## Mo0.9937Ir0.0063 (186 K)
Measured results
Vickers hardness: 267 kgf/mm²